Reported measurements

compound	bond length (experimental) [Å]
NiO (for Ni-O)	2.09